{"formula": "Rb", "source": "measured", "density [g/cm³]": 1.6}
{"formula": "SiO2 (quartz, amethyst variety)", "source": "measured", "density [g/cm³]": 2.6}